Experimental results

When FeSn is measured, the magnetic order is antiferromagnetic.

Researchers measured HfFe2 and found that its magnetic order is ferromagnetic.

When Ba2YRuO6 (Fm-3m, double perovskite) is measured, the magnetic order is antiferromagnetic.

When Pr0.5Ca0.5MnO3 (CE-type, charge-ordered, zero field) is measured, the magnetic order is antiferromagnetic.

Researchers measured U(Co0.875Ni0.125)2Ge2 (I4/mmm, ThCr2Si2 type) and found that its magnetic order is antiferromagnetic.

When BaNd2O4 (powder) is measured, the magnetic order is antiferromagnetic.

When HoMn2O5 (incommensurate below 22.4 K) is measured, the magnetic order is antiferromagnetic.

When NpAl2 (cubic) is measured, the magnetic order is ferromagnetic.

When ZrZn2 is measured, the magnetic order is ferromagnetic.

When GdAg (crystalline alloy, noncollinear moments) is measured, the magnetic order is antiferromagnetic.

When YbNiB4 is measured, the magnetic order is antiferromagnetic.

Researchers measured La0.99Bi0.01MnO3 and found that its magnetic order is ferromagnetic.

Researchers measured Fe2SiO4 (fayalite, canted antiferromagnet) and found that its magnetic order is antiferromagnetic.

Researchers measured MnO (NaCl type, rhombohedrally distorted) and found that its magnetic order is antiferromagnetic.

When Pr2CuO4 (T' structure, order of Cu moments) is measured, the magnetic order is antiferromagnetic.

When Fe2O3 (γ, spinel) is measured, the magnetic order is ferrimagnetic.

When U(Pt0.95Pd0.05)3 is measured, the magnetic order is antiferromagnetic.

When CaMn3V4O12 (cubic AA'3B4O12 perovskite) is measured, the magnetic order is antiferromagnetic.

Researchers measured NH4CrF4 and found that its magnetic order is antiferromagnetic.

Researchers measured Fe2Si4O10(OH)2 (ferripyrophyllite) and found that its magnetic order is antiferromagnetic.

When Pd3Mn (Pm-3m, L1_2 (Cu3Au type), ordered alloy, heat-treated under high pressure, with helical transverse component) is measured, the magnetic order is ferromagnetic.

Researchers measured CrCl3 (ferromagnetic layers, weak antiferromagnetic interlayer coupling) and found that its magnetic order is antiferromagnetic.

Researchers measured TlNiF3 and found that its magnetic order is ferrimagnetic.

Researchers measured Gd2Ni17 and found that its magnetic order is ferrimagnetic.